By experiment, one obtains for CrBr2 (monoclinic) a unit cell of a = 7.114 Å, b = 3.649 Å, c = 6.217 Å.
By experiment, one obtains for Bi2Sr2CaCu2O8 (orthorhombic Bi-2212) a unit cell of c = 30.91 Å.